When Mn (α, residual resistivity subtracted, 295 K) is measured, the resistivity is 139 μΩ cm. When Co (298 K) is measured, the resistivity is 5.26 μΩ cm. When As (273 K) is measured, the resistivity is 26.1 μΩ cm. When Cu0.480Ni0.520 (50 wt% Cu, 300 K) is measured, the resistivity is 50.01 μΩ cm.